Values from experiment

As2Se3 (amorphous, 298 K) by measurement -> Poisson's ratio 0.294
LaB6 (single-crystal value, equals c12/(c11+c12), along [100], 200 K) by measurement -> Poisson's ratio 0.036
LiPO3 (amorphous, 293 K) by measurement -> Poisson's ratio 0.28
HfO2 by measurement -> Poisson's ratio 0.2